Measured properties

## Os (hcp)
Experimental results
bulk modulus: 426 GPa

## USb
Experimental results
bulk modulus: 73 GPa